Reported measurements

- GaN (free exciton): exciton binding energy (experimental) 27 meV
- GaN (298 K): exciton binding energy (experimental) 26 meV
- GaN (P63mc, wurtzite, ground-state A exciton, 1.6 K): exciton binding energy (experimental) 28 meV
- LiH0.984F0.016 (from 1s-2s exciton splitting, hydrogen-like formula): exciton binding energy (experimental) 67 meV
- GaN (P63mc, wurtzite, C valence band exciton): exciton binding energy (experimental) 23 meV
- NaCl (Frenkel exciton): exciton binding energy (experimental) 900 meV
- ZnO (film, B exciton, epitaxial on sapphire, 295 K): exciton binding energy (experimental) 50.4 meV
- ZnO (P63mc, wurtzite, direct, A exciton): exciton binding energy (experimental) 63.1 meV